Experimental results

[experimental] AlAs (vacuum-cleaved surface, with Au, 298 K): Schottky barrier for electrons = 1.2 eV
[experimental] CdS (with Au): Schottky barrier for electrons = 0.8 eV
[experimental] GaAs (before heat treatment, ideality factor 1.01, with Al, 298 K): Schottky barrier for electrons = 0.74 eV
[experimental] ZnO ((0001) face, chemically cleaned, air exposed; ideality factor 1.2, with Ag): Schottky barrier for electrons = 0.78 eV
[experimental] GaN (Sn-doped In2O3 (ITO) contact, deposited at 3 sccm oxygen, ideality factor 1.87, with In2O3, 298 K): Schottky barrier for electrons = 0.77 eV
[experimental] GaAs (n-type, NH4OH:H2O cleaned, as-deposited contact, with Al): Schottky barrier for electrons = 0.78 eV
[experimental] Y2O3 (film, passive film grown on the metal, in electrolyte, with Y): Schottky barrier for electrons = 2.1 eV
[experimental] GaAs (n-type, amorphous alloy contact, annealed 350 C 2 h, with Ir58Ta42): Schottky barrier for electrons = 0.71 eV
[experimental] SiC (P63mc, 6H, n-type, annealed at 700 C, with CoSi2): Schottky barrier for electrons = 1.05 eV
[experimental] GaAs (vacuum-cleaved surface, with Cu, 298 K): Schottky barrier for electrons = 0.87 eV
[experimental] GaAs (film, 1e+16 carriers per cm³, n-type, polycrystalline film, as deposited at room temperature, with Au): Schottky barrier for electrons = 0.89 eV
[experimental] GaAs ((100) face, 1e+17 carriers per cm³, n-type, Ti/Pt/Au contact annealed at 480 °C, normal (undegraded) regions, with Ti): Schottky barrier for electrons = 0.82 eV
[experimental] InP (ECR plasma-etched surface without bias, close to unetched control; ideality factor 1.1, with Au): Schottky barrier for electrons = 0.48 eV
[experimental] GaAs ((100) face, n-type, 7 A Te interlayer, with Al): Schottky barrier for electrons = 0.4 eV
[experimental] SiC (P63mc, (000-1) face, 6H, n-type, C-face, as-deposited contact, with Ag): Schottky barrier for electrons = 1.1 eV
[experimental] GaAs (zero bias, CVD W, surface treated at 480 C in 1e-3 Torr AsH3, with W): Schottky barrier for electrons = 0.8 eV
[experimental] Hg0.3Cd0.7Te ((111) face, Br:HBr etched surface, with Pt, 293 K): Schottky barrier for electrons = 0.69 eV
[experimental] GaAs (F-43m, (001) face, zincblende, doping type not stated; independent of initial surface reconstruction, with Al): Schottky barrier for electrons = 0.75 eV
[experimental] Si (n-type, with PtSi, 300 K): Schottky barrier for electrons = 0.89 eV
[experimental] Si ((111) face, (7x7)i interface, from Fermi level pinning position, with Cs): Schottky barrier for electrons = 0.49 eV
[experimental] Si (n-type Si, with TaSi2): Schottky barrier for electrons = 0.59 eV
[experimental] Bi2O3 (film, passive film grown on the metal, in electrolyte, with Bi): Schottky barrier for electrons = 1.4 eV
[experimental] Si ((111) face, H-terminated n-Si, corrected value, with Hg, 85 K): Schottky barrier for electrons = 0.3 eV
[experimental] InP ((110) face, n-type, chemically etched surface, with Cu, 300 K): Schottky barrier for electrons = 0.5 eV